Reported measurements

Q: What Curie temperature has been measured for NdS1.37 (1e+21 carriers per cm³)?
A: 38 K.

Q: What Curie temperature has been measured for Fe3Pt (ordered)?
A: 450 K.

Q: What Curie temperature has been measured for Yb3Fe5O12 (Ia-3d, garnet)?
A: 548 K.

Q: What Curie temperature has been measured for Ni0.5Zn0.5Fe2O4 (Fd-3m, ceramic, spinel, ferrite phase in PZT composite)?
A: 549 K.

Task: give the experimental result for TbFe4As12 (Im-3, filled skutterudite).
Answer: Curie temperature 38 K

Task: give the experimental result for La0.45Pr0.2Sr0.35MnO3.
Answer: Curie temperature 344 K

Task: give the experimental result for Gd5Si2Ge2 (first-order transition).
Answer: Curie temperature 276 K

Q: What Curie temperature has been measured for Dy0.36Er0.24Gd0.4Co2 (F-43m, polycrystal, cubic C15 superstructure, upper transition T2; second magnetic transition at lower temperature)?
A: 264 K.

Task: give the experimental result for Zn0.85Co0.15O (film, poor reproducibility between films).
Answer: Curie temperature 300 K

Q: What Curie temperature has been measured for CeSi1.83 (I41/amd, α-ThSi2 type)?
A: 5.5 K.

Q: What Curie temperature has been measured for Fe88Sn2Zr10 (amorphous)?
A: 290 K.

Task: give the experimental result for Ba4Zn2Fe36O60.
Answer: Curie temperature 673 K

Q: What Curie temperature has been measured for Mn4.5Fe0.5Ge3?
A: 318 K.

Q: What Curie temperature has been measured for Ni41Co9Mn32Ga16In2 (austenite, nominal composition)?
A: 448 K.

Task: give the experimental result for Mn0.61Zn0.35Fe2.04O4 (Fd-3m, spinel).
Answer: Curie temperature 458 K

Q: What Curie temperature has been measured for GdCo2?
A: 416 K.